Values from experiment

- BaCl2 (orthorhombic C23): unit cell (experimental) a = 7.87 Å, b = 9.43 Å, c = 4.73 Å
- Cu3Al (β1' ordered martensite, orthorhombic): unit cell (experimental) a = 4.49 Å, b = 5.19 Å, c = 38.2 Å
- MgFe2O4 (Fd-3m, polycrystal, spinel, slowly cooled): unit cell (experimental) a = 8.38 Å
- V48Fe12Ti15Cr25 (Im-3m, bcc, nominal composition, 0.5 wt% Laves phase present): unit cell (experimental) a = 2.97 Å
- Li2Te (CaF2 type): unit cell (experimental) a = 6.52 Å
- Li2Te2O5 (α): unit cell (experimental) a = 10.36 Å, b = 4.7 Å, c = 10.86 Å
- Pu (δ, 593 K): unit cell (experimental) a = 4.64 Å
- BaPb0.75Bi0.25O3 (I4/mcm, powder, tetragonal distorted perovskite): unit cell (experimental) a = 6.05 Å, c = 8.62 Å
- Fe3C (orthorhombic cementite): unit cell (experimental) a = 5.06 Å, b = 6.74 Å, c = 4.5 Å
- Al4(PO4)3(OH)3 (trolleite, monoclinic): unit cell (experimental) c = 7.14 Å
- UO3 (α, orthorhombic subcell, twinned): unit cell (experimental) a = 3.91 Å, b = 6.94 Å, c = 4.17 Å
- FePO4 (orthorhombic, olivine-type): unit cell (experimental) a = 9.81 Å, b = 5.79 Å, c = 4.78 Å
- LaFeO3: unit cell (experimental) a = 5.56 Å, b = 5.57 Å, c = 7.86 Å
- UAl0.6Ni4.4 (F-43m, UNi5 type (AuBe5 type), cubic): unit cell (experimental) a = 6.8 Å
- (NH4)2GeF6 (P-3m1, trigonal, I1_13 type): unit cell (experimental) a = 5.85 Å, c = 4.78 Å
- Gd3Fe5O12 (Ia-3d, garnet): unit cell (experimental) a = 12.44 Å